Measured properties

formula	unit cell (lab-measured)
La4CoS7 (tetragonal K2NiF4 type)	c = 16.38 Å
Ce2FeSi3 (P6/mmm, AlB2 type)	a = 4.07 Å, c = 4.19 Å
TaC (cF8)	a = 4.46 Å
Cr3C2 (tongbaite)	a = 5.53 Å, b = 11.47 Å, c = 2.83 Å
Mn (γ, face-centred tetragonal cell)	a = 3.79 Å, c = 3.53 Å
SrAl12O19 (P63/mmc, magnetoplumbite)	a = 5.57 Å, c = 22 Å
SrCO3 (rhombohedral (high-temperature), hexagonal axes, 1238 K)	a = 5.11 Å, c = 9.52 Å
I (orthorhombic, 298 K)	a = 4.79 Å, b = 7.27 Å, c = 9.77 Å